| Material | Band gap (eV) |
|---|---|
| NbSe₃ | 0 |
| Ag₈SiSe₆ | 0.97 |